Reported measurements

Researchers measured Sn (normal state, 2 K) and found that its thermal conductivity is 34 W/(cm K).